Values from experiment

## ErNi2.5Ga2.5 (HoNi2.6Ga2.4 type)
Measured results
unit cell: a = 8.82 Å, c = 4.07 Å

## Nd5Co19B6 (P6/mmm, 298 K)
Measured results
unit cell: a = 5.133 Å

## Fe0.97S (P6322, pyrrhotite)
Measured results
unit cell: a = 6.87 Å, c = 22.7 Å

## AgPbBiSeTe2 (cubic)
Measured results
unit cell: a = 6.185 Å

## Bi4Ti2.12Fe0.88O11.72 (layered perovskite, 298 K)
Measured results
unit cell: a = 5.433 Å, b = 5.474 Å, c = 41.194 Å

## AgCN (R3m, trigonal)
Measured results
unit cell: a = 6.005 Å, c = 5.257 Å

## K2Cd(CN)4 (cubic)
Measured results
unit cell: a = 12.866 Å

## Bi2Fe4O9 (powder, 10 h milled and sintered, in multiphase mixture)
Measured results
unit cell: a = 7.968 Å, b = 8.437 Å, c = 5.998 Å

## Ni3Sn2S2 (rhombohedral)
Measured results
unit cell: a = 5.465 Å

## Cu6Sn5 (NiAs-type, monoclinic C2/c)
Measured results
unit cell: a = 11.022 Å, b = 7.282 Å, c = 9.827 Å

## Bi2Pd (I4/mmm, β)
Measured results
unit cell: a = 3.362 Å, c = 12.983 Å

## Na2Al2Si3O10(H2O)3 (paranatrolite, pseudo-orthorhombic Fd setting)
Measured results
unit cell: a = 18.998 Å, c = 6.579 Å

## Al2TiO5 (orthorhombic)
Measured results
unit cell: b = 9.63 Å, c = 3.6 Å

## Ca6MnBe4(SiO4)2(Si2O7)2(OH)2 (harstigite)
Measured results
unit cell: a = 9.79 Å, b = 13.64 Å, c = 13.83 Å

## CoSb2O6 (P42/mnm, trirutile)
Measured results
unit cell: a = 4.654 Å, c = 9.28 Å

## CaMg(CO3)2 (R-3, dolomite)
Measured results
unit cell: a = 4.84 Å, c = 15.96 Å

## Cs3C60 (A15)
Measured results
unit cell: a = 11.783 Å

## NbB2 (P6/mmm, C32)
Measured results
unit cell: a = 3.1 Å, c = 3.31 Å

## InAs0.4Sb0.6 (cubic, melt-grown and zone refined)
Measured results
unit cell: a = 6.34 Å

## Au3Ho3Sb4 (I-43d, Au3Y3Sb4 type)
Measured results
unit cell: a = 9.788 Å

## SrFeO3 (perovskite, cubic or pseudocubic cell)
Measured results
unit cell: a = 3.869 Å

## ZrV2O7 (Pa-3, ceramic, cubic, 1x1x1 cubic subcell of 3x3x3 superstructure, 298 K)
Measured results
unit cell: a = 8.77 Å

## ZrSe2 (along c)
Measured results
unit cell: c = 6.16 Å

## YBa2(Cu0.97Ni0.03)3O6 (tetragonal, oxygen content nominal, d about 1)
Measured results
unit cell: a = 3.882 Å, c = 11.828 Å

## KAlGe3O8 (powder, paracelsian type)
Measured results
unit cell: a = 9.44 Å, b = 9.83 Å, c = 8.709 Å

## Ne (fcc)
Measured results
unit cell: a = 4.43 Å

## ScFeZn4O7 (P63/mmc, (1,4)-type)
Measured results
unit cell: a = 3.271 Å, c = 32.92 Å

## In0.8Li1.2Mo6Se6 (M2Mo6X6 type, hexagonal)
Measured results
unit cell: a = 8.619 Å, c = 4.493 Å

## BaMnO2.875 (P63/mmc, 8H)
Measured results
unit cell: a = 5.674 Å, c = 18.755 Å

## KCl (Fm-3m, rock salt)
Measured results
unit cell: a = 6.283 Å

## TiO (Fm-3m, NaCl type, vacancies reduced by high-pressure annealing)
Measured results
unit cell: a = 4.207 Å

## Zn0.98Fe0.02O (P63mc, powder, wurtzite)
Measured results
unit cell: a = 3.251 Å, c = 5.205 Å